[experimental] Sm: melting point = 1060 °C
[experimental] AlTlGeS4: melting point = 775 °C
[experimental] TaCl4F: melting point = 214 °C
[experimental] Na2CO3(H2O)10 (Cc, natron): melting point = 34.5 °C
[experimental] La2S3: melting point = 2100 °C
[experimental] S (rhombic, metastable, heated rapidly): melting point = 112.8 °C
[experimental] ZnO (hexagonal): melting point = 1974 °C
[experimental] TlI3: melting point = 129 °C
[experimental] Nb2N (hexagonal): melting point = 2400 °C
[experimental] TiN (cubic): melting point = 3205 °C
[experimental] FeTeCl7: melting point = 155 °C
[experimental] W2C (P63/mmc, L'3 type, hexagonal): melting point = 2700 °C
[experimental] WOCl4: melting point = 210 °C
[experimental] SnAl2Br8: melting point = 205 °C
[experimental] GeBi2Te4 (incongruent): melting point = 584 °C
[experimental] ZnNd2S4 (incongruent): melting point = 1700 °C